Reported measurements

## HgBa2CaCu2O6 (tetragonal, unspecified oxygen excess)
Measured results
superconducting temperature: 121 K

## CuTh2
Measured results
superconducting temperature: 3.49 K

## La1.75Sr0.25CuO4
Measured results
superconducting temperature: 13 K

## YBa2Cu3O7 (Y-123, onset, 1 mT, top-seeded infiltration-grown single grain with Y-211 inclusions)
Measured results
superconducting temperature: 92.1 K

## NbSnTaV (A15)
Measured results
superconducting temperature: 6.2 K

## Rh
Measured results
superconducting temperature: 0.00037 K

## Hg0.8Tl0.2Ba2Ca4Cu5O12.890 (ceramic, oxygen annealed)
Measured results
superconducting temperature: 102 K

## V3Ga (Pm-3n, A15)
Measured results
superconducting temperature: 14.83 K

## La1.9Sr0.1CuO4 (K2NiF4 type)
Measured results
superconducting temperature: 31 K

## Mo (Im-3m, bcc, bulk)
Measured results
superconducting temperature: 0.92 K

## Tl1.8Ca0.02Ba2Cu1.1O6.3 (Tl2021, body-centered tetragonal)
Measured results
superconducting temperature: 20 K

## Nb0.6Pd0.4 (P42/mnm, σ)
Measured results
superconducting temperature: 1.6 K